Reported measurements

SnS2 (CdI2 type, berndtite) was studied experimentally, and its band gap equals 2.2 eV. GaAs0.2Sb0.8 (polycrystal, optical, 300 K) was studied experimentally, and its band gap equals 0.7 eV. As measured, Ga2Te3 (F-43m, sphalerite, 298 K) is found to have a band gap of 1.4 eV. As measured, K2Ag2SnS4 (orthorhombic) is found to have a band gap of 2.7 eV. AgLa3GeS7 (hexagonal) was studied experimentally, and its band gap equals 2.5 eV. GaN (P63mc, wurtzite, conduction-band minimum at Gamma, 298 K) was studied experimentally, and its band gap equals 3.4 eV. Bi2O3 (β, indirect) was studied experimentally, and its band gap equals 2.6 eV. As measured, GdF3 (film) is found to have a band gap of 11.0 eV. As measured, KBr (approximate) is found to have a band gap of 7.5 eV. Zn0.8Mg0.2S0.26Se0.74 (N-doped, p-type) was studied experimentally, and its band gap equals 3.1 eV. BeO (P63mc, wurtzite) was studied experimentally, and its band gap equals 10.6 eV. KCeSe4 was studied experimentally, and its band gap equals 1.6 eV. As measured, Th3P4 (I-43d, Th3P4 type) is found to have a band gap of 0.4 eV. As measured, GaAs (film, electrodeposited polycrystalline film, non-uniform, overall Ga1.04As0.96) is found to have a band gap of 1.5 eV. AlN (P63mc, wurtzite, 300 K) was studied experimentally, and its band gap equals 6.3 eV. La2O3 was studied experimentally, and its band gap equals 5.4 eV.